Measured properties

composition, source, bulk modulus [GPa]
"LiI (isothermal, 298 K)", measured, 17.26
"LiH (Fm-3m, NaCl structure)", measured, 35.7
"Th0.977Ca0.023O1.977 (ceramic, ThO2 + 0.5 wt% CaO, sintered; from Young's modulus and Poisson's ratio, 298 K)", measured, 181.9
"BeB2 (ceramic, contains small amount of Be2B, density 2.25 g/cm3)", measured, 163
"SiC (ceramic, hot-pressed, 298 K)", measured, 221.14
"BeO (polycrystal, 298 K)", measured, 237
ThSb, measured, 84
CuZn, measured, 116
"CaO (Fm-3m, room temperature or extrapolated to static limit)", measured, 120
"Mo (from measured single-crystal stiffnesses, 500 K)", measured, 264.8
"Ta (from single-crystal elastic constants, 613 K)", measured, 186.2
"KCl0.422Br0.578 (cubic, derived from single-crystal elastic constants, 298 K)", measured, 16.4
"Xe (fcc, low temperature)", measured, 3.6
"Kr (solid, isothermal, 80 K)", measured, 2.05
"CoSb3 (Im-3, skutterudite, 95% dense, 298 K)", measured, 82
"Th (Fm-3m, fcc)", measured, 57.7
"K0.8Na0.2AlSi3O8 (hollandite-I (liebermannite), Birch-Murnaghan fit, K' fixed at 4, compression data only, 298 K)", measured, 217